Measured properties

Al2O3 (trigonal) was studied experimentally, and its elastic constant C12 equals 163 GPa.
Tl (hexagonal, adiabatic, 298 K) was studied experimentally, and its elastic constant C12 equals 35 GPa.
NaCl (750 K) was studied experimentally, and its elastic constant C12 equals 13 GPa.
As measured, EuB6 (200 K) is found to have an elastic constant C12 of 42 GPa.
ZnO (zincite) was studied experimentally, and its elastic constant C12 equals 118 GPa.
Y3Fe2.66Ga2.34O12 (Ia-3d, garnet, 300 K) was studied experimentally, and its elastic constant C12 equals 118 GPa.
CaO (Fm-3m, rocksalt) was studied experimentally, and its elastic constant C12 equals 60 GPa.
As measured, Mo (Im-3m, bcc, adiabatic, 300 K) is found to have an elastic constant C12 of 161 GPa.